Measured properties

Measurements on Pd (Fm-3m, fcc, 298 K) yield a standard entropy of 38 J/(mol K).
Measurements on LiI (298.15 K) yield a standard entropy of 87 J/(mol K).
By experiment, one obtains for FeCl2 (trigonal) a standard entropy of 118 J/(mol K).
By experiment, one obtains for TiBr2 a standard entropy of 130 J/(mol K).